Reported measurements

When Ho (P63/mmc, α, hcp, along c, 298 K) is measured, the resistivity is 61 μΩ cm.
When Co70.5Fe4.5Si10B15 (amorphous, 298 K) is measured, the resistivity is 147 μΩ cm.
Researchers measured Ag (electrical conductivity, fine silver) and found that its resistivity is 1.7 μΩ cm.
When Cu (soft (annealed), 293 K) is measured, the resistivity is 1.7 μΩ cm.
Researchers measured Ce (ideal, residual resistivity subtracted, 273 K) and found that its resistivity is 77 μΩ cm.
Researchers measured Rh (ideal, residual resistivity subtracted, 250 K) and found that its resistivity is 3.9 μΩ cm.
Researchers measured Fe0.562Ni0.438 (45 wt% Ni, 298 K) and found that its resistivity is 45 μΩ cm.
When SNBr0.4 (brominated polymeric (SN)x, quasi-one-dimensional conductor, 298 K) is measured, the resistivity is 25 μΩ cm.
When Cu0.970Pd0.030 (polycrystal, 400 K) is measured, the resistivity is 5.1 μΩ cm.
Researchers measured NpSn3 (Pm-3m, AuCu3 type, 300 K) and found that its resistivity is 178 μΩ cm.
When Ag0.297Pd0.703 (30 wt% Ag, 273 K) is measured, the resistivity is 40 μΩ cm.
Researchers measured Bi (rhombohedral, in the basal plane, 293 K) and found that its resistivity is 109 μΩ cm.
Researchers measured NiSi2 (Fm-3m, approximate) and found that its resistivity is 35 μΩ cm.
When Ir (293 K) is measured, the resistivity is 5.2 μΩ cm.
Researchers measured Ni (1073 K) and found that its resistivity is 45 μΩ cm.
When TbB12 (Fm-3m, UB12 type, 293 K) is measured, the resistivity is 12 μΩ cm.
When K8Ge44 (polycrystal, type I clathrate, hot-pressed pellet, 83% dense, approximate value, 298 K) is measured, the resistivity is 30500 μΩ cm.
When Ru (273 K) is measured, the resistivity is 6.7 μΩ cm.
When Cu0.9513Zn0.0487 (400 K) is measured, the resistivity is 3.7 μΩ cm.
When NiAl (300 K) is measured, the resistivity is 9.3 μΩ cm.
Researchers measured K (bcc, 273 K) and found that its resistivity is 6.2 μΩ cm.
Researchers measured Pt0.848Ir0.152 (composition converted from weight percent) and found that its resistivity is 28 μΩ cm.
Researchers measured Eu (bcc, 298 K) and found that its resistivity is 91 μΩ cm.
When Mg0.9547Al0.0453 (273 K) is measured, the resistivity is 13 μΩ cm.
Researchers measured Ag0.496Mg0.504 (18.65 wt% Mg, 298 K) and found that its resistivity is 4.9 μΩ cm.
When Nb (293 K) is measured, the resistivity is 13 μΩ cm.
Researchers measured Al (Fm-3m, fcc, electrical conductivity, 300 K) and found that its resistivity is 2.7 μΩ cm.
When Li (150 K) is measured, the resistivity is 3.7 μΩ cm.
Researchers measured Ag (Fm-3m, fcc, 300 K) and found that its resistivity is 1.6 μΩ cm.
When As (conductivity, measured relative to hard silver, 373 K) is measured, the resistivity is 50 μΩ cm.
Researchers measured Zr73Rh27 (amorphous, film, 300 K) and found that its resistivity is 166 μΩ cm.
When Fe (α, bcc, 273 K) is measured, the resistivity is 8.3 μΩ cm.